Sr2Nb2O7 (at 50 Hz, along c, 298 K) by measurement -> spontaneous polarisation 9 μC/cm²
Ca3Ti2O7 (Ruddlesden-Popper) by measurement -> spontaneous polarisation 8 μC/cm²
PbZr0.52Ti0.48O3 (film, polycrystalline sputtered film, nominal target composition) by measurement -> spontaneous polarisation 22 μC/cm²
LuMnO3 (P63cm, hexagonal) by measurement -> spontaneous polarisation 7.5 μC/cm²
Bi4Ti3O12 (monoclinic (pseudo-orthorhombic) layer structure, approximate, component along a, along a) by measurement -> spontaneous polarisation 50 μC/cm²
BiSBr (ferroelectric phase) by measurement -> spontaneous polarisation 8.5 μC/cm²
SrBi2Ta2O9 (ceramic, orthorhombic, 298 K) by measurement -> spontaneous polarisation 5.8 μC/cm²
(NH4)2BeF4 (along b, 163 K) by measurement -> spontaneous polarisation 0.19 μC/cm²
NaNbO3 (at the Curie temperature, 73 K) by measurement -> spontaneous polarisation 12 μC/cm²